Si (donor, ground state 1s(A1), for As) | experimental | defect level below the conduction band 53.76 meV
CdTe (donor, for In) | experimental | defect level below the conduction band 14 meV
GaP (donor, P site, for Te) | experimental | defect level below the conduction band 93 meV
GaP (donor, Ga site, for Sn) | experimental | defect level below the conduction band 69 meV
Ge (substitutional donor, for As, 10 K) | experimental | defect level below the conduction band 14.17 meV
CuInSe2 (film, doubly ionized donor, n-type film, Cu/In = 0.84, for In on Cu antisite) | experimental | defect level below the conduction band 26 meV
Si (donor, Nd 7.5e16 cm-3, for As) | experimental | defect level below the conduction band 52.52 meV
GaN (donor, approximate activation energy in doped layers, for Si) | experimental | defect level below the conduction band 15 meV